Values from experiment

## Si
Lab-measured results
bulk modulus: 100.7 GPa

## CaO (lime, isothermal)
Lab-measured results
bulk modulus: 112 GPa

## YBa2Cu3O6.0
Lab-measured results
bulk modulus: 100 GPa

## Mn
Lab-measured results
bulk modulus: 131 GPa

## SrCl2 (Fm-3m, fluorite, isothermal, from single-crystal constants, 300 K)
Lab-measured results
bulk modulus: 32.83 GPa

## Au (300 K)
Lab-measured results
bulk modulus: 166.7 GPa

## Al2O3 (ceramic, 99.8% Al2O3, 0.2% MgO, 96% dense, 293 K)
Lab-measured results
bulk modulus: 250 GPa

## Nb2SnC (MAX 211)
Lab-measured results
bulk modulus: 180 GPa

## NaI (isothermal, 298 K)
Lab-measured results
bulk modulus: 14.87 GPa

## (Fe0.9Mg0.1)2SiO4 (Fd-3m, γ (spinel), K' fixed at 4.0, 298 K)
Lab-measured results
bulk modulus: 196 GPa

## MgO (Fm-3m, rock salt, adiabatic, from single-crystal elastic constants, 293 K)
Lab-measured results
bulk modulus: 163.3 GPa

## Mg2SiO4 (polycrystal, wadsleyite (β), hydrous, 0.73 wt% H2O; adiabatic; third-order finite strain fit)
Lab-measured results
bulk modulus: 161.5 GPa